## KBr (representative value)
Experimental results
Debye temperature: 177 K

## Be
Experimental results
Debye temperature: 1200 K

## LiF
Experimental results
Debye temperature: 730 K

## PbTe (Fm-3m, NaCl type, calorimetric)
Experimental results
Debye temperature: 125 K

## C (Fd-3m, diamond, low-temperature limit, calorimetric)
Experimental results
Debye temperature: 2250 K

## CoSi (elastic)
Experimental results
Debye temperature: 625 K

## Nb (bcc)
Experimental results
Debye temperature: 275 K

## Li (low-temperature limit, calorimetric, 0 K)
Experimental results
Debye temperature: 370 K

## Ba8Cu6Si40 (type-I clathrate, resistivity)
Experimental results
Debye temperature: 300 K

## Ga (room temperature fit, calorimetric, 298 K)
Experimental results
Debye temperature: 240 K

## Nb
Experimental results
Debye temperature: 280 K

## Y2O3 (polycrystal, cubic, elastic, 298 K)
Experimental results
Debye temperature: 487.1 K

## MoSi2 (Bloch-Grüneisen fit, current along given direction, along [110], resistivity)
Experimental results
Debye temperature: 580 K

## B (approximate value)
Experimental results
Debye temperature: 1250 K

## CrCl3 (calorimetric)
Experimental results
Debye temperature: 100 K

## Ag (from specific heat at very low temperatures, calorimetric)
Experimental results
Debye temperature: 225 K

## Gd (P63/mmc, hcp)
Experimental results
Debye temperature: 170 K

## As2O5 (from measurements near half the Debye temperature)
Experimental results
Debye temperature: 240 K

## Ni67Al25Co8 (power series expansion method, elastic)
Experimental results
Debye temperature: 371 K

## LiBr (Fm-3m, NaCl structure, from elastic constants, elastic)
Experimental results
Debye temperature: 246.8 K

## La (fit where heat capacity is half the Dulong-Petit value, calorimetric)
Experimental results
Debye temperature: 132 K

## La
Experimental results
Debye temperature: 142 K

## AuGa2 (Fm-3m, fluorite)
Experimental results
Debye temperature: 196 K

## Au (elastic, 293 K)
Experimental results
Debye temperature: 161.45 K